Values from experiment

Researchers measured Sc2(SO4)3 (R-3) and found that its unit cell is a = 8.67 Å, c = 22.5 Å. Researchers measured PdF4 (tetragonal cell, along c) and found that its unit cell is c = 5.83 Å. Researchers measured Cu2MnSnTe4 (cubic) and found that its unit cell is a = 6.29 Å. When Ti0.929V0.071 (P63/mmc, α, 7.5 wt% V nominal) is measured, the unit cell is a = 2.93 Å, c = 4.64 Å. Researchers measured PdO (P42/mmc, tetragonal) and found that its unit cell is c = 5.34 Å. When Tl7Th6F31 (rhombohedral, 7NaF.6ZrF4 type) is measured, the unit cell is a = 15.6 Å, c = 10.84 Å. When UCo2 (Fd-3m, cubic Laves phase (MgCu2 type)) is measured, the unit cell is a = 7 Å. When Ba5SrLa2Fe4O15 (P63mc, Ba6Nd2Al4O15 type) is measured, the unit cell is a = 11.82 Å, c = 7.05 Å. Researchers measured Fe2MgTi3O10 (kennedyite, pseudobrookite group) and found that its unit cell is a = 9.77 Å, b = 9.95 Å, c = 3.73 Å. Researchers measured Sr2LaSbO6 (cubic) and found that its unit cell is a = 8.32 Å. Researchers measured K (Im-3m, bcc (A2), 293 K) and found that its unit cell is a = 5.32 Å. When Y2Ir3Ge5 (U2Co3Si5 type) is measured, the unit cell is a = 10.13 Å, b = 11.72 Å, c = 5.96 Å. Researchers measured Au2O3 and found that its unit cell is a = 12.82 Å, b = 10.52 Å, c = 3.84 Å. Researchers measured H6Fe14(PO4)12(OH)12 (I41/amd, powder) and found that its unit cell is a = 5.18 Å, c = 13.03 Å. Researchers measured InOOH (orthorhombic) and found that its unit cell is a = 5.26 Å, b = 4.56 Å, c = 3.27 Å. Researchers measured Au2Bi (Fd-3m, C15 (Cu2Mg type)) and found that its unit cell is a = 7.94 Å. Researchers measured AmCoGa4 (YNiAl4 type) and found that its unit cell is a = 4.08 Å, b = 15.61 Å, c = 6.47 Å. When LaCuMg (P-62m, ZrNiAl type) is measured, the unit cell is c = 4.18 Å. Researchers measured Rh and found that its unit cell is a = 3.8 Å. Researchers measured RbAlF4 (P4/mmm, KAlF4 type) and found that its unit cell is a = 3.62 Å. Researchers measured Pb5Sb6S14 and found that its unit cell is a = 28.37 Å. Researchers measured Ca2.3Mg0.8Al1.5Si1.1Fe8.3O20 (SFCA) and found that its unit cell is a = 10.39 Å, b = 9.06 Å, c = 10.55 Å. Researchers measured TbNi4In (F-43m, MgCu4Sn type) and found that its unit cell is a = 7.03 Å. When TiP2O7 (Pa-3, K6_1 type) is measured, the unit cell is a = 7.82 Å. Researchers measured Zr0.8Mn2.2 (P63/mmc, C14, baked) and found that its unit cell is a = 5 Å. Researchers measured GaN (P63mc, B4, black GaN) and found that its unit cell is a = 3.18 Å, c = 5.17 Å. Researchers measured Zn0.99Ni0.01O (P63mc, powder, wurtzite, calcined at 1100 C) and found that its unit cell is c = 5.21 Å. When PbCu(VO4)(OH) (mottramite) is measured, the unit cell is a = 7.71 Å, b = 9.25 Å, c = 6.04 Å. When Al4CoLa (orthorhombic) is measured, the unit cell is a = 7.7 Å, b = 4.08 Å, c = 7.02 Å. Researchers measured KNa2TbSi8O19(H2O)5 (AV-9) and found that its unit cell is a = 23.95 Å, b = 14.02 Å, c = 6.55 Å. Researchers measured TmAsO4 (I41/amd, zircon) and found that its unit cell is a = 7 Å, c = 6.26 Å. When Er (P63/mmc, hcp, 293 K) is measured, the unit cell is a = 3.56 Å.